{"formula": "Fe2TiO5 (at 671 nm, least principal value)", "source": "lab-measured", "refractive index": 2.38}
{"formula": "GaAs (at 826.6 nm, pseudo-optical function, no overlayer correction)", "source": "lab-measured", "refractive index": 3.666}
{"formula": "ZnSe (ceramic, sintered infrared optical material)", "source": "lab-measured", "refractive index": 2.4}
{"formula": "KHo(SO4)2(H2O) (P21/c, at 591 nm, greatest principal value, 298 K)", "source": "lab-measured", "refractive index": 1.594}
{"formula": "Na12K3Ca6Fe3Zr3Si26O73(OH)Cl2 (R3m, at 589 nm, davinciite, in the basal plane)", "source": "lab-measured", "refractive index": 1.603}
{"formula": "Rh (film, at 546 nm, evaporated mirror coating)", "source": "lab-measured", "refractive index": 1.62}
{"formula": "Sb2S3 (at 589 nm, stibnite, greatest principal value)", "source": "lab-measured", "refractive index": 5.12}
{"formula": "KI (Fm-3m, n infinity, electronic long-wavelength limit)", "source": "lab-measured", "refractive index": 1.629}
{"formula": "Mn7(AsO4)2(OH)8 (at 589 nm, greatest principal value)", "source": "lab-measured", "refractive index": 1.774}
{"formula": "Mg3Si4O10(OH)2 (talc)", "source": "lab-measured", "refractive index": 1.54}
{"formula": "MoSe2 (P63/mmc, at 630 nm, 2H)", "source": "lab-measured", "refractive index": 4.8}
{"formula": "Mn2SiO4 (at 589 nm, tephroite, greatest principal value)", "source": "lab-measured", "refractive index": 1.817}
{"formula": "GaAs", "source": "lab-measured", "refractive index": 3.4}
{"formula": "Sb3Al5O14(OH)2 (at 589 nm, bahianite, middle principal value)", "source": "lab-measured", "refractive index": 1.87}
{"formula": "Na2ZrSi4O11 (at 589 nm, vlasovite, greatest principal value)", "source": "lab-measured", "refractive index": 1.625}
{"formula": "SiO2 (amorphous, at 302.15 nm, 299 K)", "source": "lab-measured", "refractive index": 1.4874}
{"formula": "LiNbO3 (film, at 633 nm, TM polarisation, sputtered on sapphire)", "source": "lab-measured", "refractive index": 2.247}
{"formula": "Mn9Mg4Zn2As2Si2O17(OH)14 (at 589 nm, macgovernite, in the basal plane)", "source": "lab-measured", "refractive index": 1.761}
{"formula": "CaTi2O4(OH)2 (at 589 nm, kassite, middle principal value)", "source": "lab-measured", "refractive index": 2.13}
{"formula": "NaCaAlF6(H2O) (at 589 nm, thomsenolite, middle principal value)", "source": "lab-measured", "refractive index": 1.414}
{"formula": "CsI (film, infrared)", "source": "lab-measured", "refractive index": 1.7}
{"formula": "RbV(SO4)2(H2O)12 (at 589 nm)", "source": "lab-measured", "refractive index": 1.469}
{"formula": "Na4Al3Si3O12Cl (at 589 nm, sodalite, natural mineral)", "source": "lab-measured", "refractive index": 1.48}
{"formula": "Si (Fd-3m, at 1100 nm, diamond, approximate, 298 K)", "source": "lab-measured", "refractive index": 3.54}